Task: give the experimental result for SiC (ceramic, 97% dense, 293 to 1273 K).
Answer: linear thermal expansion coefficient 4.6 10⁻⁶/K

Task: give the experimental result for Ti2SC.
Answer: linear thermal expansion coefficient 9.3 10⁻⁶/K